| formula | ionisation energy [eV], experimental |
|---|---|
| Cs3Sb (film, effective photoemission threshold of photocathode) | 2.05 |
| CdTe (p-type, quoted as hole affinity) | 5.78 |